Values from experiment

VF3 (for V-F) was studied experimentally, and its bond length equals 1.935 Å.
As measured, Dy (P63/mmc, α (hcp), mean over the 12 nearest neighbours, for Dy-Dy, 298 K) is found to have a bond length of 3.55 Å.
As measured, NbO2 (I41/a, low-temperature tetragonal (distorted rutile), Nb(1)-O(2'), for Nb-O) is found to have a bond length of 2.18 Å.
As measured, ZnO (P63mc, wurtzite, for Zn-O) is found to have a bond length of 2 Å.